| compound | band gap [eV], measured |
|---|---|
| Bi12TiO20 (sillenite) | 3.1 |
| Ce2O3 | 2.4 |
| Si (indirect, optical absorption, 291 K) | 1.11 |
| GaP (indirect) | 2.35 |
| Si (Fd-3m, diamond structure, indirect) | 1.1 |
| WSe2 (indirect) | 1.22 |
| SrTiO3 (perovskite) | 3.27 |
| Mo4Ru2Se8 (Chevrel phase) | 1.3 |
| CdTe (film, direct) | 1.46 |
| Se (direct, 300 K) | 1.74 |
| SbSeBr (photoconductivity spectrum) | 1.92 |
| In0.84Ga0.16As0.34P0.66 (film, 2.3e+16 carriers per cm³, p-type, Zn-doped, 300 K) | 1.14 |
| SiC (4H, 300 K) | 3.2 |
| ZnDy2S4 (orthorhombic) | 3.1 |
| CdTe (direct, extrapolated to 0 K, 0 K) | 1.61 |
| MnSb2S4 (thermal gap, electrical conductivity, 600 to 750 K) | 1.0 |
| SnSe (orthorhombic, distorted NaCl, indirect, 300 K) | 0.9 |
| LiF (optical absorption) | 13.7 |
| CdTe (F-43m, zincblende, 300 K) | 1.58 |
| Si3N4 (amorphous, film, mobility gap, literature values differ) | 5.1 |
| ZnTe (bulk) | 2.3 |
| Cs2Hg6S7 | 1.63 |
| CuGaSe2 (I-42d, chalcopyrite, direct) | 1.64 |
| Bi2O3 (powder, β, particles about 150 nm) | 2.75 |
| KF (approximate) | 11.0 |
| ZnTe (F-43m, zinc blende, low temperature, transmission and reflectivity) | 2.39 |
| SiO2 (amorphous, film, anodic passive film on the metal) | 9.0 |
| InSbSe3 (α, orthorhombic) | 1.1 |
| PbS (approximate) | 0.4 |
| CuGe2P3 (E1, 298 K) | 0.9 |
| MnTe (F-43m, film, zincblende, s-p gap, at low temperature, MBE-grown, optical measurements) | 3.2 |
| LiF (Fm-3m, rock salt, mostly low-temperature values) | 13.7 |